Experimental results

formula & method & saturation magnetostriction [10⁻⁶] \\
\hline
(MnO)35(MgO)22(Fe2O3)43 (nominal oxide composition, along [100], 300 K) & experiment & -36 \\
Fe40Co40B20 (amorphous, 298 K) & experiment & 20 \\
Ti0.10Fe2.90O4 (along [100], 293 K) & experiment & 4 \\
Tb3Fe5O12 (Ia-3d, garnet, in a field of 2000 kA/m, along [111], 4.2 K) & experiment & 2420 \\
Co0.4Fe0.6 (along [100], 298 K) & experiment & 146 \\
Ni0.792Fe0.208 (80 wt% Ni, along [100]) & experiment & 9 \\
NiFe2O4 (spinel, along [100]) & experiment & -42 \\
FeCo (Pm-3m, ordered CsCl type (α1), atomically ordered, along [100]) & experiment & 150 \\
Fe0.40Ni0.40P0.13C0.07 (amorphous, ribbon, average over field and observation directions, at 20 kOe) & experiment & 15 \\